CdSO4 (298.1 K) | experimental | standard entropy 31.3 cal/(mol K)
MoS2 (298 K) | experimental | standard entropy 15.2 cal/(mol K)
B (crystalline, 298 K) | experimental | standard entropy 1.403 cal/(mol K)
AgI (iodargyrite, 298 K) | experimental | standard entropy 27.6 cal/(mol K)
Cr23C6 (298 K) | experimental | standard entropy 151.8 cal/(mol K)
Ti4O7 (298.15 K) | experimental | standard entropy 47.5 cal/(mol K)
KPO3 (298 K) | experimental | standard entropy 25.93 cal/(mol K)
Fe2TiO4 (298 K) | experimental | standard entropy 39 cal/(mol K)
HReO4 (298 K) | experimental | standard entropy 37.8 cal/(mol K)
PbMoO4 (298 K) | experimental | standard entropy 38.5 cal/(mol K)
Ca2B2O5 (298 K) | experimental | standard entropy 34.7 cal/(mol K)
ScCl3 (298 K) | experimental | standard entropy 30.4 cal/(mol K)